Reported measurements

In the laboratory, FeCr2O4 (spinel) shows a saturation moment per atom of 0.11 μB.
According to lab measurements, NdCo4B (P6/mmm) has a saturation moment per atom of 0.832 μB.
In the laboratory, Co (fcc, approximate value) shows a saturation moment per atom of 1.7 μB.
In the laboratory, Li0.5Fe0.5Cr2O4 (spinel) shows a saturation moment per atom of 0.0143 μB.
In the laboratory, Co2Cr0.6Fe0.4Al (film, Heusler, epitaxial film) shows a saturation moment per atom of 0.875 μB.
According to lab measurements, Sr2FeMoO6 (polycrystal, extrapolated to 1/H = 0; partial B-site antisite disorder, 5 K) has a saturation moment per atom of 0.347 μB.
In the laboratory, LaCo5H3.35 (moment per Co atom) shows a saturation moment per atom of 0.615 μB.
In the laboratory, RuSr2Y1.5Ce0.5Cu2O10 (Ru-1222, spontaneous moment, high-field linear part extrapolated to H = 0, 5 K) shows a saturation moment per atom of 0.0371 μB.
According to lab measurements, Ni (from saturation magnetization) has a saturation moment per atom of 0.6 μB.
According to lab measurements, DyCo12B6 (R-3m, at 2 T, 4 K) has a saturation moment per atom of 0.311 μB.
According to lab measurements, Sc3In has a saturation moment per atom of 0.05 μB.
In the laboratory, BaNi0.5Zn0.5Fe17O27 (W-type hexagonal ferrite, 0 K) shows a saturation moment per atom of 0.641 μB.